MgSiO3 (ilmenite, adiabatic) | lab-measured | bulk modulus 212 GPa